[lab-measured] ZnSe (with Zn0.77Mn0.23Se): size of the valence band offset = 20 meV
[lab-measured] Al0.15In0.85P (film, light hole, staggered type II, strained superlattice, with InP, Al0.15In0.85P's edge is higher): size of the valence band offset = 35 meV